Measured properties

Experiments find that Y2Fe17 (P63/mmc, Th2Ni17 type, relative to alpha-Fe, 12j site, for Fe, 85 K) has an isomer shift of 0.018 mm/s.
Experiment gives EuTiO3 (relative to Sm2O3, for Eu) an isomer shift of -13.4 mm/s.
Experiments find that Fe9O3(Si6O17)(OH)5 (P21/c, deerite, vs alpha-Fe; Fe3+ doublet; natural sample, minor Mg, Al, for Fe, 335 K) has an isomer shift of 0.56 mm/s.
Experiments find that SbBr3 (polycrystal, relative to InSb at 20 K, for Sb, 20 K) has an isomer shift of -6.09 mm/s.
Experiment gives NpF4 (237Np, against NpAl2, for Np, 4.2 K) an isomer shift of -8 mm/s.
Experiment gives Eu3O4 (Eu3+ site, relative to Eu2O3, for Eu, 298 K) an isomer shift of 0.67 mm/s.
Experiments find that CsBr (relative to BaAl4, corrected for zero-point motion, for Cs, 4.2 K) has an isomer shift of -0.269 mm/s.
Experiments find that Mg0.914Fe0.076Al1.999O4 (Fd-3m, spinel, vs room-temperature alpha-iron; Fe2+, larger-splitting doublet; quenched from 1000 C, for Fe, 80 K) has an isomer shift of 1.06 mm/s.
Experiments find that SbCl5 (relative to 121Sb in SnO2, for Sb, 80 K) has an isomer shift of -3.5 mm/s.
Experiment gives LiI (129I, relative to ZnTe, for I, 80 K) an isomer shift of -0.38 mm/s.
Experiments find that Fe0.958C0.042 (bct martensite, relative to iron; Fe second-nearest neighbour to C, for Fe, 298 K) has an isomer shift of 0.02 mm/s.
Experiment gives BaCo0.2Zn0.2Ti0.4Fe11.2O19 (P63/mmc, polycrystal, M-type hexaferrite (magnetoplumbite), 2b site, alpha-Fe calibration, for Fe, 298 K) an isomer shift of 0.16 mm/s.